Mo2N (face centred cubic) by measurement -> unit cell a = 4.169 Å
CuAl6(PO4)4(OH)8(H2O)4 (turquoise, triclinic) by measurement -> unit cell a = 7.424 Å, b = 7.629 Å, c = 9.91 Å
K4Cu8Ge3S12 (cubic) by measurement -> unit cell a = 17.675 Å
Pb4Na(PO4)3 (apatite) by measurement -> unit cell a = 9.71 Å, c = 7.18 Å
PtScSi (Co2Si type) by measurement -> unit cell a = 6.566 Å, b = 4.13 Å, c = 7.275 Å
Cs2ErCl5 (powder, Cs2DyCl5 type) by measurement -> unit cell a = 15.191 Å, b = 9.499 Å, c = 7.442 Å
Mn3O4 (tetragonal spinel, pseudocubic spinel cell, 298 K) by measurement -> unit cell c = 9.44 Å
BaTiO3 (tetragonal perovskite, c/a 1.01) by measurement -> unit cell a = 3.986 Å
(NH4)3Dy(SO3)3(H2O) (β, subcell, superstructure quadruples b) by measurement -> unit cell a = 8.88 Å, b = 3.98 Å, c = 9.48 Å
CeZn5 (hexagonal) by measurement -> unit cell a = 5.42 Å, c = 4.17 Å
TmPO4 (I41/amd, tetragonal) by measurement -> unit cell a = 6.839 Å, c = 5.986 Å
GeSbInTe4 (trigonal) by measurement -> unit cell a = 4.213 Å, c = 41.035 Å